Laboratory data

Si (donor, V is vanadium, for Au-V pair) was studied experimentally, and its defect level above the valence band equals 0.42 eV.